Measured properties

- Li2FeSiO4 (powder, orthorhombic Pmn21): unit cell (experimental) a = 6.27 Å, b = 5.33 Å
- Ag0.7645Cd0.2355 (298 K): unit cell (experimental) a = 4.14 Å
- InPS4 (tetragonal): unit cell (experimental) c = 9 Å
- Rb2SeCl6 (Fm-3m, K2PtCl6 type): unit cell (experimental) a = 9.98 Å
- Cs2AgBiCl6 (double perovskite): unit cell (experimental) a = 10.78 Å
- Ag8SnSe6 (orthorhombic): unit cell (experimental) a = 7.91 Å
- Cu2CdSnTe4 (tetragonal): unit cell (experimental) c = 12.25 Å
- Mg1.6Fe0.8Sn0.6O4 (Fd-3m, spinel, quenched from 900 C): unit cell (experimental) a = 8.53 Å
- K2Pb2Si2O7: unit cell (experimental) a = 5.63 Å, c = 7.59 Å
- CuV2S4 (Fd-3m, spinel): unit cell (experimental) a = 9.8 Å
- NpH2 (cubic, 300 K): unit cell (experimental) a = 5.35 Å
- CdGa3NdS7 (tetragonal): unit cell (experimental) a = 9.47 Å, c = 6.03 Å